According to lab measurements, NiSi2 has a resistivity of 50 μΩ cm. According to lab measurements, Al (bulk value) has a resistivity of 2.6 μΩ cm. According to lab measurements, Mg (soft, 293 K) has a resistivity of 4.6 μΩ cm. According to lab measurements, Al (Fm-3m, fcc, 295 K) has a resistivity of 2.8 μΩ cm.